Values from experiment

compound & method & density [g/cm³] \\
\hline
Bi (rhombohedral) & experiment & 9.798 \\
SiO2 (quartz, printed as relative density) & experiment & 2.65 \\
Cu3YS3 (P-3, trigonal) & experiment & 4.7 \\
Li0.25Nd0.75Mg0.25Ti0.75O3 (Pnma, perovskite, theoretical density from X-ray cell) & experiment & 5.61 \\
Lu(IO3)3 (calculated X-ray density) & experiment & 6.12 \\
RhBi (powder, annealed at 250 C, 293 K) & experiment & 12.5 \\
Ga2PbGeS6 (orthorhombic, calculated from X-ray cell) & experiment & 4.26 \\
Ni9BiSbS8 (P4/mmm, hauchecornite) & experiment & 6.58 \\
Ir (fcc) & experiment & 22.56 \\
Pu (approximate average value, 277 K) & experiment & 19.7 \\
BaCO3 (Pnma, witherite, approximate value) & experiment & 4.28 \\
NdN & experiment & 7.7 \\
KVO3 (orthorhombic, directly measured) & experiment & 2.9 \\
Fe3(PO4)2(H2O)8 (vivianite, specific gravity) & experiment & 2.68 \\
Na3Li3Al2F12 (cryolithionite) & experiment & 2.78 \\
Hg3S2ClI (radtkeite, orthorhombic, calculated from X-ray cell) & experiment & 7.05 \\